{"formula": "LiCo0.5Ti0.5O2 (LiFeO2 type)", "source": "measured", "unit cell": "a = 4.166 Å"}